Laboratory data

formula & method & heat of fusion [kJ/mol] \\
\hline
Cu2O (Pn-3m, cuprite) & experiment & 64.8 \\
Mg(NO3)2(H2O)6 (monoclinic) & experiment & 41 \\
Cs (Im-3m, bcc) & experiment & 2.092 \\
H2O (ice) & experiment & 6.016 \\
SO2 & experiment & 7.4 \\
AuZn (β) & experiment & 24.62 \\
SO2 & experiment & 7.401 \\
FeS & experiment & 31.5 \\
As (R-3m, α-As) & experiment & 24.443 \\
NaF & experiment & 33.48 \\
Mn2SiO4 (Pnma, tephroite) & experiment & 89.6 \\
LiI & experiment & 14.644 \\
Si & experiment & 50.7 \\
UO2 (uraninite) & experiment & 70 \\
AgNO3 (hexagonal) & experiment & 11.7 \\
NaBr & experiment & 26.1 \\
Rb (Im-3m, bcc) & experiment & 2.34 \\
Se (for 100% crystallinity) & experiment & 6.2 \\
KCl (enthalpy term of linear free energy of melting) & experiment & 26.3 \\
Cu (fcc) & experiment & 13.1 \\
Cu (fcc) & experiment & 12.98 \\
SiH2F2 & experiment & 4 \\
CaCl2 & experiment & 28.37 \\
Ca2P2O7 (β) & experiment & 100.8 \\